Researchers measured Al2Si2O5(OH)4 (at 589 nm, kaolinite, middle principal value) and found that its refractive index is 1.565.
When HgS (at 589 nm, 4-coordinate polymorph) is measured, the refractive index is 3.37.
Researchers measured NaNO3 (at 589 nm, nitratine, in the basal plane, 293 K) and found that its refractive index is 1.5854.
When TiO2 (film, visible) is measured, the refractive index is 2.3.
Researchers measured CaCO3 (Pnma, at 587.57 nm, aragonite, least principal value, 393 K) and found that its refractive index is 1.5288.
When KB5O8(H2O)4 (Aea2, at 589 nm, santite, greatest principal value) is measured, the refractive index is 1.48.
Researchers measured Na2(UO2)2(PO4)2(H2O)8 (P4/nmm, at 589 nm, sodium autunite, in the basal plane) and found that its refractive index is 1.564.
When PbF2 (Fm-3m, at 706.52 nm, β, 291.65 K) is measured, the refractive index is 1.7545.